Laboratory data

Q: What heat of adsorption has been measured for Fe (dilute layer, chemisorption, for N2)?
A: 40 kcal/mol.

Task: give the experimental result for C (powder, graphite, graphitized thermal carbon black, for dioxane, 373 K).
Answer: heat of adsorption 9.8 kcal/mol

Q: What heat of adsorption has been measured for Cr2O3 (chemisorption, at -183 C, for O2, 90 K)?
A: 27 kcal/mol.

Task: give the experimental result for Cr2O3 (chemisorption, low coverage, surface pre-reduced in hydrogen, for O2, 298 K).
Answer: heat of adsorption 98 kcal/mol

Task: give the experimental result for Ni (for O2).
Answer: heat of adsorption 130 kcal/mol

Q: What heat of adsorption has been measured for W ((110) face, desorption activation energy, state 1, for Ag)?
A: 66 kcal/mol.

Q: What heat of adsorption has been measured for C (graphite, graphitized carbon black, isosteric, zero-coverage limit, for C2H6, 299.5 to 372 K)?
A: 3.78 kcal/mol.

Task: give the experimental result for W (film, chemisorption, low coverage, for C2H4, 298 K).
Answer: heat of adsorption 102 kcal/mol

Task: give the experimental result for Ni ((111) face, for H).
Answer: heat of adsorption 63 kcal/mol

Q: What heat of adsorption has been measured for Ni ((111) face, for O)?
A: 115 kcal/mol.

Q: What heat of adsorption has been measured for Au (film, initial heat, evaporated film, for CO)?
A: 9 kcal/mol.

Task: give the experimental result for Ni ((111) face, fcc, for H).
Answer: heat of adsorption 63 kcal/mol

Q: What heat of adsorption has been measured for W ((111) face, desorption activation energy, first order, for Xe)?
A: 9.3 kcal/mol.

Task: give the experimental result for Mo (film, initial heat, dissociative chemisorption, per mole H2, for H2).
Answer: heat of adsorption 40 kcal/mol

Task: give the experimental result for Mo (film, approximate value, for O2).
Answer: heat of adsorption 170 kcal/mol

Task: give the experimental result for Rh (for O2).
Answer: heat of adsorption 76 kcal/mol

Q: What heat of adsorption has been measured for Ni ((111) face, for NO)?
A: 25 kcal/mol.

Task: give the experimental result for Fe ((110) face, M-H bond energy, relative to free H atoms, derived from H2 desorption energy, for H).
Answer: heat of adsorption 65 kcal/mol

Task: give the experimental result for C (powder, graphite, isosteric, zero-coverage limit, graphitized carbon black, for CH4, 299.5 to 403 K).
Answer: heat of adsorption 2.9 kcal/mol

Q: What heat of adsorption has been measured for Co (metal-hydrogen bond energy, per H atom relative to free H atoms, for H)?
A: 63.6 kcal/mol.

Q: What heat of adsorption has been measured for Ta (chemisorption, for H2)?
A: 46 kcal/mol.

Task: give the experimental result for Ag ((110) face, low coverage, molecular adsorption, for CO).
Answer: heat of adsorption 6.5 kcal/mol

Task: give the experimental result for Cu (powder, initial heat, metal powder, for O2).
Answer: heat of adsorption 120 kcal/mol

Task: give the experimental result for Rh (approximate value, for CH4).
Answer: heat of adsorption 6 kcal/mol